The gap is 0 eV for AuSn and 4.16 eV for SrSnO3.